| composition | unit cell, lab-measured |
|---|---|
| VC0.71H0.19 (fcc) | a = 4.16 Å |
| Fe8.84S10 (pyrrhotite-5C, 100 K) | a = 11.871 Å, b = 6.859 Å, c = 28.595 Å |
| Ca5(PO4)3F (powder, fluorapatite) | a = 9.367 Å, c = 6.882 Å |
| MoB (I41/amd, tetragonal) | a = 3.1 Å, c = 16.97 Å |
| Cu2Er2O5 (powder, orthorhombic indexing, axis b') | b = 10.777 Å |
| SiO2 (quartz) | c = 5.393 Å |
| Sr3Al12Pr10Si18O18N36 (cubic) | a = 13.345 Å |
| Fe5Si3 (P63/mcm, D8_8 type) | a = 6.75 Å, c = 4.72 Å |